Experimental results

## Li0.5Sm0.5TiO3 (ceramic, at 3 GHz)
Experimental results
static permittivity: 52

## SbSI (along a, 298 K)
Experimental results
static permittivity: 25

## NaF (film, evaporated film, at 100 Hz after aging in vacuum)
Experimental results
static permittivity: 4

## Ba2NaNb5O15 (unclamped, along a)
Experimental results
static permittivity: 246

## HfO2 (film, approximate, polycrystalline gate dielectric film)
Experimental results
static permittivity: 20

## MgWO4 (tensor component 22, at 5-500 kHz, along b, 298 K)
Experimental results
static permittivity: 18

## LiIO3 (point group 6, in the basal plane)
Experimental results
static permittivity: 8

## Yb2O3 (bixbyite)
Experimental results
static permittivity: 12

## PbZr0.23Ti0.77O3 (film, MOCVD film, 220 nm thick)
Experimental results
static permittivity: 400

## SrSO4 (celestine, field along vibration direction of middle refractive index, middle principal value)
Experimental results
static permittivity: 18.5

## CdS (P63mc, wurtzite, constant strain, along c)
Experimental results
static permittivity: 9.53

## CaMg(CO3)2 (dolomite, at radio frequencies, in the basal plane)
Experimental results
static permittivity: 7.53

## Fe2O3 (R-3c, hematite, measuring frequency unknown)
Experimental results
static permittivity: 25

## Gd2(MoO4)3 (approximate value, real part, along c)
Experimental results
static permittivity: 10

## MgF2 (P42/mnm, sellaite, at 95 kHz to 42 MHz, in the basal plane)
Experimental results
static permittivity: 5.45

## PbTiO3 (mechanically free (constant stress), along polar axis)
Experimental results
static permittivity: 190

## Ba4Sm8.4Nd0.9333Ti17.1Sn0.9O54 (ceramic, at 4.2 GHz)
Experimental results
static permittivity: 76

## RbHSO4 (epsilon11 component, at 100 kHz, 298 K)
Experimental results
static permittivity: 7

## (Pb0.30Ca0.70)(Ca0.33Nb0.67)O3 (ceramic, perovskite, at microwave frequencies, over 94% dense)
Experimental results
static permittivity: 47.05

## Na0.97Ca0.03Al1.03Si2.97O8 (albite, radio frequencies, natural mineral)
Experimental results
static permittivity: 5.58

## CaZr0.4Ti0.6O3 (ceramic, at microwave (GHz) frequency)
Experimental results
static permittivity: 118

## Li2B4O7 ((110) cut, <001> propagation SAW substrate)
Experimental results
static permittivity: 9.5

## Na0.5K0.5NbO3 (film, pulsed laser deposited film)
Experimental results
static permittivity: 480

## BeO (ceramic, at 9368 MHz, 99.25% BeO, about 95% dense, 293 K)
Experimental results
static permittivity: 6.6

## NiWO4 (epsilon33 component, 5-500 kHz, 298 K)
Experimental results
static permittivity: 19.7

## Al2O3 (ceramic, >99% Al2O3, unirradiated)
Experimental results
static permittivity: 10

## PbZr0.55Ti0.45O3 (film, 1.2 um thick film on Pt(111)/Ti/SiO2/Si)
Experimental results
static permittivity: 1150

## HgS (cinnabar, along c, 298 K)
Experimental results
static permittivity: 32.5

## KCl (at 1 MHz, 302.5 K)
Experimental results
static permittivity: 4.64

## Si (low-frequency value)
Experimental results
static permittivity: 12

## HgSb4S8 (livingstonite, at 10 GHz, varies 90-125 between specimens, along c, 295 K)
Experimental results
static permittivity: 105

## PbTiO3 (perovskite, approximate value)
Experimental results
static permittivity: 200